Measured properties

- Al2O3 (R-3c, corundum): melting point (experimental) 2070 °C
- S (rhombic, ideal value): melting point (experimental) 113 °C
- BeCl2 (reported values disagree): melting point (experimental) 399 °C
- KIO3 (P21/m, monoclinic, melts with decomposition): melting point (experimental) 560 °C
- WSi2: melting point (experimental) 2160 °C
- ReOF4 (monoclinic): melting point (experimental) 108 °C
- HfN (at 0.1 MPa): melting point (experimental) 3390 °C
- XeF2 (solid): melting point (experimental) 130 °C